TaC by measurement -> superconducting temperature 10 K